Experimental results

Measurements on Co (hcp, 300 K) yield a linear thermal expansion coefficient of 13.6 10⁻⁶/K.
Measurements on Tl (P63/mmc, α, 498 K) yield a linear thermal expansion coefficient of 30.2 10⁻⁶/K.
By experiment, one obtains for Rh a linear thermal expansion coefficient of 7.74 10⁻⁶/K.
Measurements on Nb (Im-3m, bcc, 291 to 773 K) yield a linear thermal expansion coefficient of 7.47 10⁻⁶/K.
Measurements on SiO2 (amorphous, fused silica, opaque fused silica containing small gas bubbles, 273 to 1273 K) yield a linear thermal expansion coefficient of 0.54 10⁻⁶/K.
Measurements on SiO2 (quartz, along c) yield a linear thermal expansion coefficient of 7.1 10⁻⁶/K.
Measurements on Si (Fd-3m, diamond, 800 K) yield a linear thermal expansion coefficient of 4.35 10⁻⁶/K.
By experiment, one obtains for Cd (273 to 373 K) a linear thermal expansion coefficient of 31.59 10⁻⁶/K.
By experiment, one obtains for ZrO2 (ceramic, 293 to 1273 K) a linear thermal expansion coefficient of 7.6 10⁻⁶/K.
Measurements on SiO2 (amorphous, film, deposited from TEOS) yield a linear thermal expansion coefficient of 0.5 10⁻⁶/K.
By experiment, one obtains for FeS2 (Pa-3, pyrite, 313 K) a linear thermal expansion coefficient of 9.08 10⁻⁶/K.
By experiment, one obtains for Ta (fiber, 508 um diameter) a linear thermal expansion coefficient of 6.5 10⁻⁶/K.